Measured properties

By experiment, one obtains for Si3N4 (ceramic, sintered, typical value) a Poisson's ratio of 0.28.

By experiment, one obtains for K0.25Rb0.75Cl (Fm-3m, rock salt, Hill average from single-crystal stiffnesses, 300 K) a Poisson's ratio of 0.293.

By experiment, one obtains for Bi2S2.52Se0.29Cl0.19 (polycrystal, 298 K) a Poisson's ratio of 0.23.

Measurements on Si3N4 (amorphous, film, LPCVD, contains 4-8 at.% H) yield a Poisson's ratio of 0.27.

Measurements on Mg2Al4Si5O18 (ceramic, cordierite, 98.4% dense, 298 K) yield a Poisson's ratio of 0.305.

Measurements on Mo (cubic, 298 K) yield a Poisson's ratio of 0.2935.

By experiment, one obtains for MgAl2O4 (Fd-3m, spinel) a Poisson's ratio of 0.285.

By experiment, one obtains for Cu (quasi-isotropic, 298 K) a Poisson's ratio of 0.3501.

By experiment, one obtains for Ni (polycrystal, soft nickel, 298 K) a Poisson's ratio of 0.31.

Measurements on SiO2 (amorphous, fused quartz) yield a Poisson's ratio of 0.169.

Measurements on Bi6Cu2Se3.6Cl0.4O6 (polycrystal) yield a Poisson's ratio of 0.28.

Measurements on Tb (polycrystal, 300 K) yield a Poisson's ratio of 0.27.